In the laboratory, Zr (α, for Cu, in the basal plane, 888 to 1132 K) shows an activation energy of diffusion of 149 kJ/mol.

According to lab measurements, Zn0.9915Ag0.0085 (for Zn, 618 to 693 K) has an activation energy of diffusion of 92 kJ/mol.

In the laboratory, Al (for Zn, 688 to 928 K) shows an activation energy of diffusion of 118 kJ/mol.

According to lab measurements, Al (fcc, for Mg) has an activation energy of diffusion of 120 kJ/mol.

In the laboratory, Al0.469Ni0.531 (polycrystal, for Co, 1323 to 1623 K) shows an activation energy of diffusion of 283 kJ/mol.

In the laboratory, Ti0.3U0.7 (γ, chemical interdiffusion, for Ti-U, 1223 to 1348 K) shows an activation energy of diffusion of 146 kJ/mol.

According to lab measurements, Fe (γ, for Mn) has an activation energy of diffusion of 277 kJ/mol.

According to lab measurements, Mg (polycrystal, for Zn, 740 to 893 K) has an activation energy of diffusion of 120 kJ/mol.